Experiments find that Al (approximate, 298 K) has a thermal conductivity of 220 W/(m K).
Experiments find that Fe (0.1% impurities, 673 K) has a thermal conductivity of 48.5 W/(m K).
Experiment gives SrZr0.9Yb0.1O2.95 (perovskite, 773 K) a thermal conductivity of 1.3 W/(m K).
Experiments find that Ru (in the basal plane, 1200 K) has a thermal conductivity of 77 W/(m K).
Experiments find that BeO (673 K) has a thermal conductivity of 96 W/(m K).
Experiments find that Be2C (ceramic, pressed and sintered, in argon, density 2.2 g/cm3, 300 K) has a thermal conductivity of 32 W/(m K).
Experiment gives Ni (273 to 373 K) a thermal conductivity of 92.048 W/(m K).
Experiments find that Al2O3 (ceramic, purity above 99.5%, 773 K) has a thermal conductivity of 12 W/(m K).
Experiments find that Ni (99.95% Ni + Co, electrolytic and carbonyl) has a thermal conductivity of 92 W/(m K).
Experiments find that AlN (ceramic, typical value) has a thermal conductivity of 230 W/(m K).
Experiments find that Tm (polycrystal, 150 K) has a thermal conductivity of 15 W/(m K).
Experiment gives Pb (99.94+% Pb, 298 K) a thermal conductivity of 35 W/(m K).
Experiments find that Pd (373 K) has a thermal conductivity of 76.1 W/(m K).
Experiments find that Cu0.53Ni0.47 (constantan, 55/45 by weight, 100 K) has a thermal conductivity of 17 W/(m K).
Experiments find that U (293 K) has a thermal conductivity of 25.6 W/(m K).
Experiments find that Pt0.442Rh0.558 (600 K) has a thermal conductivity of 58.8 W/(m K).
Experiment gives HgTe (undoped, 298 K) a thermal conductivity of 2 W/(m K).
Experiment gives Ni (commercial purity, 99.0% min, 293 K) a thermal conductivity of 85.4 W/(m K).
Experiment gives Pd (total, at twice the Debye temperature) a thermal conductivity of 80 W/(m K).
Experiment gives CoB a thermal conductivity of 17 W/(m K).
Experiments find that Si (800 K) has a thermal conductivity of 42 W/(m K).
Experiment gives CaB6 (Pm-3m, CaB6 type) a thermal conductivity of 33.9 W/(m K).
Experiment gives Al (polycrystal, 99.992% Al, annealed sheet, 373 K) a thermal conductivity of 239 W/(m K).
Experiment gives BaAl2Si2O8 (celsian, 1273 K) a thermal conductivity of 3 W/(m K).
Experiments find that Al (fcc, 99.996% purity, 293 to 673 K) has a thermal conductivity of 238 W/(m K).
Experiments find that Si (high purity, 100 K) has a thermal conductivity of 913 W/(m K).
Experiments find that U (β, 978 K) has a thermal conductivity of 46 W/(m K).
Experiment gives NiO (ceramic, sintered, 0% porosity, 700 K) a thermal conductivity of 6 W/(m K).
Experiment gives C (pyrolytic graphite, in the basal plane, 2373 K) a thermal conductivity of 84 W/(m K).
Experiment gives Pb (commercially pure, 291 K) a thermal conductivity of 34.7 W/(m K).
Experiments find that Fe (high purity, 293 K) has a thermal conductivity of 75 W/(m K).
Experiments find that Pt0.442Rh0.558 (60 wt% Pt, 40 wt% Rh, 800 K) has a thermal conductivity of 65.1 W/(m K).